Reported measurements

C (graphite, pyrolytic, in the basal plane, 298 K) by measurement -> thermal conductivity 420 W/(m K)